Measured properties

formula & method & band gap [eV] \\
\hline
CdTe (one of two phases listed, phase not identified, 298 K) & experiment & 1.5 \\